Laboratory data

## BaTiO3 (P4mm, tetragonal, 299 K)
Lab-measured results
unit cell: a = 3.993 Å, c = 4.038 Å

## AlN (P63mc, wurtzite)
Lab-measured results
unit cell: a = 3.11 Å, c = 4.975 Å

## TmRh4B4 (orthorhombic LuRh4B4 type)
Lab-measured results
unit cell: a = 7.432 Å, b = 22.28 Å, c = 7.455 Å

## Cu6Si2S7 (mC60)
Lab-measured results
unit cell: a = 16.23 Å, b = 6.32 Å, c = 9.61 Å

## Bi0.9Zn0.1FeO3 (R3c, powder, nominal composition, Bi25FeO40 second phase present)
Lab-measured results
unit cell: a = 5.578 Å, c = 13.868 Å

## NH4NO3 (orthorhombic, stable 32 to 84 C)
Lab-measured results
unit cell: b = 7.66 Å, c = 5.8 Å

## Cu4Mo5O17
Lab-measured results
unit cell: a = 9.573 Å, b = 10.958 Å, c = 6.782 Å

## SrK2Nb5O14F (tetragonal bronze)
Lab-measured results
unit cell: a = 12.594 Å, c = 3.945 Å

## LaNi4Fe (polycrystal)
Lab-measured results
unit cell: a = 5.049 Å, c = 4.015 Å

## Cd2GaSe3Br (hexagonal)
Lab-measured results
unit cell: a = 4.186 Å, c = 6.842 Å

## YScO3 (orthorhombic, metastable phase)
Lab-measured results
unit cell: a = 5.431 Å, b = 5.712 Å, c = 7.894 Å

## Ni2P (P-62m, powder, Ni2P type, 298 K)
Lab-measured results
unit cell: c = 3.398 Å

## HoCo3B2 (P6/mmm, 298 K)
Lab-measured results
unit cell: a = 5.014 Å

## Cs3Sb (bcc, disordered cell, material scraped from photoemissive film)
Lab-measured results
unit cell: a = 4.56 Å

## MoUC2 (MoUC2 type (oP16))
Lab-measured results
unit cell: a = 5.625 Å, b = 3.249 Å, c = 10.98 Å

## KBF4 (barite type)
Lab-measured results
unit cell: a = 8.67 Å, b = 5.49 Å, c = 7.03 Å

## Mg2Ti0.3Sn0.7O4 (Fd-3m, spinel)
Lab-measured results
unit cell: a = 8.589 Å

## MgCO3(H2O)5 (lansfordite, monoclinic)
Lab-measured results
unit cell: a = 12.48 Å, c = 7.34 Å

## Pr2(SO4)3(H2O)8 (monoclinic)
Lab-measured results
unit cell: c = 18.467 Å

## DyCd6 (Im-3, powder, cubic cell fit, weak monoclinic distortion neglected, 25 K)
Lab-measured results
unit cell: a = 15.38 Å

## Bi2Sr2Ca2Cu3O10 (subcell, nonconventional Amaa setting)
Lab-measured results
unit cell: a = 5.413 Å, b = 5.413 Å, c = 37.1 Å

## Cs2VOCl5 (Fm-3m, K2PtCl6 type)
Lab-measured results
unit cell: a = 10.14 Å

## SrUO3 (orthorhombic perovskite)
Lab-measured results
unit cell: a = 6.01 Å, b = 8.6 Å, c = 6.17 Å

## Se (hexagonal, P3121 or P3221, 299 K)
Lab-measured results
unit cell: a = 4.364 Å, c = 4.959 Å

## TbRhO3 (orthorhombic, Pnma setting)
Lab-measured results
unit cell: a = 5.745 Å, b = 7.625 Å, c = 5.254 Å

## BaC2 (I4/mmm, CaC2 type, tetragonal)
Lab-measured results
unit cell: a = 4.4 Å, c = 7.06 Å

## PtMo3 (Pm-3n)
Lab-measured results
unit cell: a = 4.987 Å

## SmBa2Cu3O6 (tetragonal, oxygen-deficient)
Lab-measured results
unit cell: a = 3.884 Å, c = 11.822 Å

## YBa2Cu3O7 (film, faulted surface layer, electron beam co-evaporated)
Lab-measured results
unit cell: c = 11.68 Å

## Cu2FeSiS4 (wurtz-stannite, 300 K)
Lab-measured results
unit cell: a = 7.404 Å, b = 6.411 Å, c = 6.14 Å

## Ba0.95Ce0.05Ti0.9875O3 (Pm-3m, ceramic, cubic perovskite, conventionally sintered 1300 °C, 298 K)
Lab-measured results
unit cell: a = 3.999 Å

## P (black, orthorhombic, 295 K)
Lab-measured results
unit cell: a = 3.314 Å, b = 10.478 Å, c = 4.376 Å